Measured properties

[experimental] Sr2IrO4 (K2NiF4 type, canted, with weak net ferromagnetic moment): magnetic order = antiferromagnetic
[experimental] Sr2FeOsO6 (double perovskite): magnetic order = antiferromagnetic